[measured] Ta: heat of fusion = 37 kJ/mol
[measured] NaReO4: heat of fusion = 33 kJ/mol
[measured] Tl: heat of fusion = 4.3 kJ/mol
[measured] H2Se: heat of fusion = 2.5 kJ/mol